Experimental results

Al2O3 (ceramic, alumina, 293 K) by measurement -> Young's modulus 380 GPa
Ni (film, electroplated, approximate, 300 K) by measurement -> Young's modulus 135 GPa
CoCrFeMnNi (77 K) by measurement -> Young's modulus 214 GPa
Si (amorphous, film, hydrogenated a-Si:H, Si-implanted 1e15 cm-2) by measurement -> Young's modulus 101 GPa
Si3N4 (ceramic, hot-pressed, mean over range, 300 to 1260 K) by measurement -> Young's modulus 303 GPa
Y2Si2O7 (P21/c, ceramic, γ) by measurement -> Young's modulus 155 GPa
SiC (ceramic, pressureless sintered, 3.10 g/cm3) by measurement -> Young's modulus 360 GPa
GaAs by measurement -> Young's modulus 116 GPa
Al2O3 (R-3c, alpha, sapphire, 1473 K) by measurement -> Young's modulus 289 GPa
Al2O3 (R-3c, ceramic, α, >99.8% alumina, grain size 3-6 um) by measurement -> Young's modulus 380 GPa
Cu0.53Ni0.47 (nominal 55Cu-45Ni by weight) by measurement -> Young's modulus 165 GPa
Fe0.728Ga0.272 (along [100]) by measurement -> Young's modulus 20 GPa
TiB2 (298 K) by measurement -> Young's modulus 545 GPa
SiC (ceramic, hot-pressed, typical commercial, 3.23 g/cm3, 293 K) by measurement -> Young's modulus 440 GPa
Ce by measurement -> Young's modulus 34 GPa
Cu (along [100]) by measurement -> Young's modulus 67 GPa